Experimental results

- HgS (γ, hexagonal): unit cell (lab-measured) a = 7.01 Å, c = 14.13 Å
- SrThF6 (D0_6): unit cell (lab-measured) a = 4.14 Å, c = 7.34 Å
- RbBr (cubic): unit cell (lab-measured) a = 6.868 Å
- Cu3YbTe3 (P-3, trigonal): unit cell (lab-measured) a = 4.226 Å, c = 6.782 Å
- MgO (Fm-3m, rock-salt, extrapolated to the athermal limit): unit cell (lab-measured) a = 4.19 Å
- Cr0.9918Mo0.0082 (polycrystal, 1.5 wt% Mo, 293 K): unit cell (lab-measured) a = 2.888 Å
- GeTe (Fm-3m, NaCl type, Te-rich side, 663 K): unit cell (lab-measured) a = 5.992 Å
- Nb2N (hcp): unit cell (lab-measured) a = 3.058 Å, c = 4.96 Å